Measured properties

## C (Fd-3m, diamond, 1150 K)
Measured results
highest zone-centre phonon: 1316 cm⁻¹

## Sb2Te3 (rhombohedral, A1g mode)
Measured results
highest zone-centre phonon: 165 cm⁻¹

## LaRu2Al10 (Cmcm, YbFe2Al10 type, highest Raman-active mode, B2g; infrared modes not measured, 298 K)
Measured results
highest zone-centre phonon: 435 cm⁻¹

## MoO3 (film, orthorhombic α, CVD film annealed at 500°C)
Measured results
highest zone-centre phonon: 995 cm⁻¹

## YNbO4 (powder, M fergusonite (monoclinic), Raman-active modes only)
Measured results
highest zone-centre phonon: 815 cm⁻¹

## Na0.40K0.60TaO3 (perovskite, 295 K)
Measured results
highest zone-centre phonon: 849 cm⁻¹

## KTaO3 (Pm-3m, cubic perovskite, 232 K)
Measured results
highest zone-centre phonon: 838 cm⁻¹

## GaS (P63/mmc, β, A1g mode, 298 K)
Measured results
highest zone-centre phonon: 359.9 cm⁻¹

## Zr92.5Sc13Y2O207.5 (t' (tetragonal), highest Raman-active mode)
Measured results
highest zone-centre phonon: 641 cm⁻¹

## ZrS3 (Ag mode, 298 K)
Measured results
highest zone-centre phonon: 529 cm⁻¹

## ZrSe3 (Ag diatomic Se-Se stretch)
Measured results
highest zone-centre phonon: 302 cm⁻¹

## FeF2 (P42/mnm, rutile, Eu LO)
Measured results
highest zone-centre phonon: 530 cm⁻¹